composition, source, density [g/cm³]
"Mo (directly measured density, 298 K)", measured, 10.222
CaEr2Te4 (rhombohedral), measured, 6.22
"Ca3Fe2(SiO4)3 (Ia-3d, andradite (demantoid), natural gem, Cr-coloured)", measured, 3.85
"NH4NO3 (solid, theoretical (fully dense) density)", measured, 1.725
"NaInSnS4 (hexagonal, calculated from X-ray cell)", measured, 3.102
NiS2, measured, 4.45
"Si3N4 (ceramic, dense ceramic)", measured, 3.2
Y3Al5O12 (215 K), measured, 4.558
AlTlGeS4 (orthorhombic), measured, 4.24
"K2Cr2O7 (triclinic, given as specific gravity)", measured, 2.69
"Cu2.46Ba6In0.54Sn4S16 (cubic, calculated from X-ray cell)", measured, 4.375
"K2Cu3(SO4)3O (P21/c, fedotovite, measured specific gravity)", measured, 3.205
U3O8 (X-ray density), measured, 8.39
"Cu(UO2)2(AsO4)2(H2O)8 (P42/n, meta-zeunerite)", measured, 3.85
Co(ClO4)2(H2O)6, measured, 2.2
"Al(OH)3 (P-1, nordstrandite, calculated from X-ray cell)", measured, 2.454